Values from experiment

- TiFe2O4 (Fd-3m, at 546 nm, ulvospinel): reflectance (lab-measured) 15.5 %
- LiAlSi2O6 ((100) face, at 22000 nm, spodumene, natural crystal, along c): reflectance (lab-measured) 53.7 %
- Bi (at 650 nm): reflectance (lab-measured) 71.2 %
- NiAs (P63/mmc, at 546 nm, nickeline, in air, natural mineral, in the basal plane): reflectance (lab-measured) 51.4 %
- Cr (at 656 nm): reflectance (lab-measured) 70 %
- Au (film, at 10000 nm, fresh vacuum-deposited surface): reflectance (lab-measured) 98.4 %
- Ag3AsS3 (at 420 nm, proustite, maximum): reflectance (lab-measured) 39 %
- Cr (at 300 nm, 298 K): reflectance (lab-measured) 67 %
- Ag3AuSe2 (at 540 nm, fischesserite, Rmax, average of two): reflectance (lab-measured) 26.2 %
- Ag (at 200 nm, polished metal): reflectance (lab-measured) 27 %
- Cr (film, at 650 nm, freshly evaporated): reflectance (lab-measured) 62 %
- W (at 10200 nm, polished, near-normal 15 deg incidence, 298 K): reflectance (lab-measured) 95.5 %